compound, source, unit cell
"NbS2Br2 (NbS2I2 type, triclinic)", experimental, "a = 6.589 Å, b = 7.254 Å, c = 6.528 Å"
"Co(NH3)5(NCS)Cl2 (powder, cubic)", experimental, a = 10.23 Å
"Li4MoO5 (powder, α, cubic)", experimental, a = 4.14 Å
"Ba6Nd2Fe4O15 (P63mc, Ba6Nd2Al4O15 type)", experimental, "a = 11.815 Å, c = 7.078 Å"
"(NH4)2PdCl4 (P4/mmm, tetragonal)", experimental, "a = 7.205 Å, c = 4.26 Å"
SrCl2(H2O)6 (P321), experimental, "a = 7.963 Å, c = 4.125 Å"
"SrAl0.5Nb0.5O3 (Pm-3m, simple cubic perovskite)", experimental, a = 3.9 Å
Ca3GeO5 (triclinic), experimental, "a = 12.43 Å, b = 7.24 Å, c = 25.5 Å"
Co (hexagonal), experimental, "a = 2.507 Å, c = 4.069 Å"
TiO2, experimental, "a = 4.59 Å, c = 2.96 Å"
Fe3Al4(PO4)4(OH)6(H2O)2 (gormanite), experimental, "a = 11.76 Å, b = 5.1 Å, c = 13.57 Å"
"SiO2 (P6222, β-quartz, high-temperature phase)", experimental, "a = 5.01 Å, c = 5.47 Å"
Li4P4O12(H2O)5, experimental, "a = 17.073 Å, b = 17.029 Å, c = 13.554 Å"
"RhMn0.55Sb0.45 (P4/mmm, L1_0)", experimental, a = 4.182 Å
"Mn0.84Zn0.16S (P63mc, wurtzite, precipitated from solution, Mn-rich limit composition)", experimental, "a = 3.961 Å, c = 6.41 Å"
"Os2B5 (P63/mmc, W2B5 type)", experimental, "a = 2.91 Å, c = 12.91 Å"
"MgH2 (γ, α-PbO2 type, phase formed at 2 GPa)", experimental, "a = 4.505 Å, b = 5.42 Å, c = 4.917 Å"
MnAl4 (orthorhombic), experimental, "a = 6.795 Å, b = 9.343 Å, c = 13.897 Å"
"CeMn2.58Ni2.42 (P6/mmm, CaCu5 type)", experimental, "a = 5.098 Å, c = 4.171 Å"
NbSe3 (monoclinic), experimental, "a = 10.006 Å, b = 3.478 Å, c = 15.626 Å"
"Mg6Al3(OH)18Na0.6(SO4)1.3(CO3)0.7(H2O)12 (R-3m, motukoreaite)", experimental, "a = 9.172 Å, c = 33.51 Å"
Na3.7Sn, experimental, "a = 9.82 Å, b = 5.57 Å, c = 22.79 Å"
"GeSe0.825Te0.175 (hexagonal, 296 K)", experimental, "a = 3.792 Å, c = 15.62 Å"
"CsBa2SnS4Cl (α, monoclinic)", experimental, b = 8.79 Å